Ga0.2In0.8Sb is known to have a band gap of around 0.23 eV.

SrIn2O4 has a band gap of approximately 3.6 eV.

Take the band gap of InAs to be 0.36 eV.

Take the band gap of InBO3 to be 5.3 eV.